Values from experiment

Li2SO4(H2O) (monoclinic, class 2, 298 K) was studied experimentally, and its piezoelectric coefficient d21 equals -3.6 pC/N.
As measured, BiB3O6 (converse effect, axis 2 along monoclinic unique axis) is found to have a piezoelectric coefficient d21 of 13.7 pC/N.
Li2SO4(H2O) (monoclinic, point group 2) was studied experimentally, and its piezoelectric coefficient d21 equals -3.6 pC/N.